composition	heat of fusion (experimental) [kJ/mol]
AsCl3	10
NaF	33
Rb	2.3
V2O4	112
Br2 (solid)	11
SnF2	10
Sr3(PO4)2	77
As2O3 (octahedral)	25